By experiment, one obtains for Ta2O5 (orthorhombic) a melting point of 1872 °C.
Measurements on NOBr (solid) yield a melting point of -55.5 °C.
By experiment, one obtains for KAlSi2O6 (leucite, approximate) a melting point of 1680 °C.
By experiment, one obtains for Co2B (I4/mcm, tetragonal, CuAl2 type) a melting point of 1265 °C.
Measurements on U (γ, body-centred cubic) yield a melting point of 1133 °C.
By experiment, one obtains for CaBeF4 (incongruent (peritectic)) a melting point of 890 °C.
By experiment, one obtains for Zn2GeO4 a melting point of 1490 °C.
By experiment, one obtains for LaCrO3 a melting point of 2500 °C.
Measurements on GaAs (under 0.9 atm As vapour) yield a melting point of 1238 °C.
By experiment, one obtains for In2O3 (cubic) a melting point of 1912 °C.
Measurements on Pd5P (incongruent) yield a melting point of 807 °C.
By experiment, one obtains for FePO4 a melting point of 1240 °C.
By experiment, one obtains for W a melting point of 3373 °C.
Measurements on Ni (99.98% pure) yield a melting point of 1455 °C.
By experiment, one obtains for Pr (listed under the α form) a melting point of 931 °C.
Measurements on Nd yield a melting point of 1016 °C.
Measurements on Fe3O4 yield a melting point of 1594.5 °C.
Measurements on OsF6 (cubic) yield a melting point of 32.1 °C.
Measurements on Cu2O yield a melting point of 1229 °C.
By experiment, one obtains for Zr6Si5 a melting point of 2250 °C.
Measurements on RbClO4 yield a melting point of 567 °C.
Measurements on TiO (fcc) yield a melting point of 1750 °C.
Measurements on COS (triple point) yield a melting point of -138.8 °C.
Measurements on InF3 (R-3c, hexagonal) yield a melting point of 1170 °C.